Laboratory data

Task: give the experimental result for Tl3Ir(NO2)6 (cubic).
Answer: unit cell a = 10.73 Å

Task: give the experimental result for (Co(NH3)6)2P4O13(H2O)5.
Answer: unit cell a = 15.478 Å, b = 12.636 Å, c = 14.511 Å